Laboratory data

Q: What core-level binding energy has been measured for Th (4d3/2, for Th)?
A: 712.4 eV.

Task: give the experimental result for TiO2 (P42/mnm, film, rutile, 2p3/2, 1.5 nm film on Mo(100), for Ti, 300 K).
Answer: core-level binding energy 459.1 eV

Q: What core-level binding energy has been measured for KCl (3s, for K)?
A: 32 eV.

Q: What core-level binding energy has been measured for Sn0.95Mn0.05O2 (P42/mnm, film, rutile, 2p3/2, C 1s set to 285 eV, for Mn)?
A: 642.63 eV.

Task: give the experimental result for AlF3 (R-3c, powder, α, 1s, main component, charge reference C 1s 285 eV, for F).
Answer: core-level binding energy 687.2 eV

Q: What core-level binding energy has been measured for K3Mn(NO)(CN)5(H2O)2 (N 1s, CN group, for N)?
A: 398.3 eV.

Q: What core-level binding energy has been measured for V2O5 (powder, O 1s, for O)?
A: 531.5 eV.

Task: give the experimental result for Cu2ZnSnS4 (3d5/2, for Sn).
Answer: core-level binding energy 486.4 eV

Q: What core-level binding energy has been measured for Xe (solid, M4 (3d3/2), frozen solid, for Xe)?
A: 684 eV.

Task: give the experimental result for Tl2Ba2CaCu2O8 (3d3/2, for Ba).
Answer: core-level binding energy 795 eV

Q: What core-level binding energy has been measured for La1.85Sr0.15CuO4 (polycrystal, 1s, relative to Fermi level, approximate, for O)?
A: 528 eV.

Q: What core-level binding energy has been measured for RuO3 (3d5/2, for Ru)?
A: 282.5 eV.

Q: What core-level binding energy has been measured for Sb2O3 (4s, for Sb)?
A: 154 eV.

Task: give the experimental result for Pd (film, 3d5/2, bulk component, Ag/Pd bilayer, mean of anneals at 300-573 K, for Pd).
Answer: core-level binding energy 335.55 eV

Q: What core-level binding energy has been measured for Gd (5p1/2, for Gd)?
A: 28 eV.

Task: give the experimental result for Ba (4p3/2, for Ba).
Answer: core-level binding energy 178.7 eV

Task: give the experimental result for Nd2O3 (4s, for Nd).
Answer: core-level binding energy 319 eV

Q: What core-level binding energy has been measured for Ta (4d5/2, metallic Ta, for Ta)?
A: 226.4 eV.

Q: What core-level binding energy has been measured for K3PdF6 (powder, 3d3/2, for Pd)?
A: 343.7 eV.

Q: What core-level binding energy has been measured for Ni0.985Sb0.015 (2p3/2, relative to Fermi level, for Ni)?
A: 852.37 eV.

Task: give the experimental result for PbS (Fm-3m, galena, 2p3/2, C 1s at 284.6 eV, for S, 298 K).
Answer: core-level binding energy 160.7 eV

Task: give the experimental result for Zn (3s, for Zn).
Answer: core-level binding energy 139.7 eV

Task: give the experimental result for PbS (4f, for Pb).
Answer: core-level binding energy 136.55 eV

Q: What core-level binding energy has been measured for Pr6O11 (O 1s main peak, before sputtering, C 1s at 284.6 eV, for O)?
A: 531.2 eV.